Measured properties

[experimental] InSb (approximate one-photon absorption edge, 2 K): optical gap = 0.24 eV
[experimental] Si (intrinsic absorption edge, 298 K): optical gap = 1.16 eV
[experimental] BN (amorphous, film, approximate absorption edge): optical gap = 5.0 eV
[experimental] TiO2 (P42/mnm, rutile): optical gap = 3.1 eV
[experimental] V2O5 (film, orthorhombic, nanocrystalline, near stoichiometric, e-beam evaporated at 523 K): optical gap = 2.36 eV
[experimental] TiO2 (P42/mnm, film, rutile, indirect, HVOF sprayed coating, oxygen-deficient, 4.4% porosity, optical absorption edge): optical gap = 2.82 eV
[experimental] ZnS (powder, hydrothermal photocatalyst): optical gap = 3.7 eV
[experimental] Zn0.95Mg0.05O (P63mc, film, wurtzite, direct, nominal Mg content, spray-pyrolysed on glass, Tauc plot): optical gap = 3.35 eV
[experimental] Nb3O7Cl (optical absorption, along b): optical gap = 3.35 eV
[experimental] SnO2 (film, UV-Vis spectrophotometry): optical gap = 3.94 eV
[experimental] In0.18Ga0.82N (film, broad Urbach edge, optical absorption derivative): optical gap = 2.74 eV
[experimental] Ta2O5 (powder, commercial powder calcined at 550 C, UV-Vis diffuse reflectance): optical gap = 3.54 eV